Measured properties

Researchers measured NaCa2Mg5Si7BO22F2 (at 589 nm, least principal value) and found that its refractive index is 1.588.

Researchers measured Na3AsO4(H2O)12 (at 535 nm, along c) and found that its refractive index is 1.4704.

Researchers measured GaAs0.6P0.4 (near the band gap, on its long-wavelength side, 300 K) and found that its refractive index is 3.4.

When SiC (15R, in the basal plane) is measured, the refractive index is 2.65.

When LiTaO3 (at 633 nm, ferroelectric, 3m, in the basal plane) is measured, the refractive index is 2.176.

Researchers measured NH4H2PO4 (at 200 nm, in air, along c) and found that its refractive index is 1.587.

When MgSO4(H2O)6 (at 589 nm, least principal value) is measured, the refractive index is 1.426.

Researchers measured CsI (Pm-3m, at 589 nm, CsCl structure, 298 K) and found that its refractive index is 1.7876.

Researchers measured ZnSeO4(H2O)6 (at 589 nm, along c) and found that its refractive index is 1.5039.

When TiO2 (at 380 nm, probably evaporated film) is measured, the refractive index is 2.55.

When AsS (at 589 nm, realgar, middle principal value) is measured, the refractive index is 2.68.

Researchers measured C (Fd-3m, diamond) and found that its refractive index is 2.429.

Researchers measured TiSi2 (at 193.7 nm, C54, along b) and found that its refractive index is 0.649.

When CdTe (F-43m, zincblende, infrared) is measured, the refractive index is 2.6.

When Na2SiO3 (Cmc21, at 589 nm, orthorhombic, greatest principal value) is measured, the refractive index is 1.528.

When PbS (film, at 600 nm) is measured, the refractive index is 4.

Researchers measured NaBePO4 (at 671 nm, beryllonite, least principal value) and found that its refractive index is 1.5492.

Researchers measured LiNbO3 (R3c, at 600 nm, in the basal plane) and found that its refractive index is 2.297.

When CuI (at 589 nm) is measured, the refractive index is 2.345.

When Al2O3 (at microwave frequencies, rods) is measured, the refractive index is 3.1.

When KLi3Sn2Si12O30 (at 589 nm, brannockite, along c) is measured, the refractive index is 1.566.

Researchers measured Si3N4 (film, at 632.8 nm, buried nitride layer formed by N implantation into Si) and found that its refractive index is 2.03.

When CsI (at 589 nm, 298 K) is measured, the refractive index is 1.788.

When Be3Al2Si6O18 (at 589 nm, beryl, flux-grown synthetic emerald, Cr-doped, in the basal plane) is measured, the refractive index is 1.565.